When Bi (R-3m, arsenic type (A7), for Bi-Bi, 298 K) is measured, the bond length is 3.071 Å.
Researchers measured Cu0.335Se0.582(HSeO3)2CuCl3(H2O)3 (Pna21, shortest at Cu1 octahedral site, for Cu-O, 296 K) and found that its bond length is 1.99 Å.
Researchers measured NH4H2PO2 (for P-O) and found that its bond length is 1.51 Å.
Researchers measured Re (P63/mmc, hcp, for Re-Re, 298 K) and found that its bond length is 2.741 Å.
Researchers measured Rb2SiAs2 (Ibam, K2SiP2 type, for Si-As) and found that its bond length is 2.381 Å.
Researchers measured Ho2Si2O7 (RE Di B, mean over 8-coordinated Ho site, first and second sites, for Ho-O) and found that its bond length is 2.42 Å.
Researchers measured (NH3OH)ClO4 (solid, orthorhombic, for Cl-O) and found that its bond length is 1.45 Å.
When Pb3O4 (for Pb-O) is measured, the bond length is 2.18 Å.
When ErOBr (to four Br in same layer, for Er-Br) is measured, the bond length is 3.16 Å.
When Ra (Im-3m, A2 (bcc), for Ra-Ra, 298 K) is measured, the bond length is 4.459 Å.
When BN (r-BN, for B-N) is measured, the bond length is 1.44 Å.
Researchers measured Bi2O3 (P21/c, α, shortest bond at Bi(1) site, for Bi-O) and found that its bond length is 2.08 Å.
Researchers measured ZnTe (tetrahedrally coordinated structure, for Zn-Te) and found that its bond length is 2.64 Å.
When HfC (for Hf-C) is measured, the bond length is 2.319 Å.
Researchers measured Xe (Fm-3m, fcc, for Xe-Xe) and found that its bond length is 4.36 Å.
When Cd(Hg2)2Hg3O4(CrO4)2 (P-1, Hg1-O5, mercuric site, for Hg-O) is measured, the bond length is 2.016 Å.
Researchers measured Al9BaNi2 (P6/mmm, for Ni-Al) and found that its bond length is 2.29 Å.
Researchers measured Ca3Si2O10H6 (afwillite, Si(1)-O(4), for Si-O) and found that its bond length is 1.71 Å.
Researchers measured NaNO3 (R-3c, calcite type, for Na-O) and found that its bond length is 2.417 Å.
Researchers measured Na (Im-3m, bcc, for Na-Na, 298 K) and found that its bond length is 3.72 Å.
When Be (hcp, for Be-Be) is measured, the bond length is 2.22 Å.
When SbSI (Pna21, ferroelectric (phase II), for Sb-S, 278 K) is measured, the bond length is 2.475 Å.
When Na2S (for Na-S) is measured, the bond length is 2.82 Å.
Researchers measured H2O (ice VI, between hydrogen-bonded molecules, quenched, for O-O, 98 K) and found that its bond length is 2.81 Å.
Researchers measured Ca3Si2O7 (P21/c, rankinite, average over CaO7 polyhedron, Ca2 site, for Ca-O) and found that its bond length is 2.464 Å.
Researchers measured ScB12 (Fm-3m, UB12 type, for Sc-B) and found that its bond length is 2.752 Å.
When SnMo6S8 (rhombohedral, intracluster d1, longer Mo-Mo bond in Mo6 octahedron, for Mo-Mo) is measured, the bond length is 2.742 Å.
When Lu (P63/mmc, A3 (hcp), shorter of two near-neighbour distances, for Lu-Lu, 298 K) is measured, the bond length is 3.453 Å.
Researchers measured NiSb (P63/mmc, breithauptite, NiAs type, for Ni-Sb) and found that its bond length is 2.61 Å.
When ICl (α, longer of two intramolecular bonds, for I-Cl) is measured, the bond length is 2.44 Å.
When Sb (rhombohedral, for Sb-Sb, 293 K) is measured, the bond length is 2.904 Å.
When CsBr (Fm-3m, film, rock-salt, deposited from vapor on cleavage surfaces, for Cs-Br) is measured, the bond length is 3.62 Å.